Mg2SiO4 (both buffers together, for Mg, along [100] and [010], 1373 to 1723 K) | experimental | diffusion prefactor D0 0.506 cm²/s
Cu0.9892Ni0.0108 (for Cu, 1053 to 1163 K) | experimental | diffusion prefactor D0 1.86 cm²/s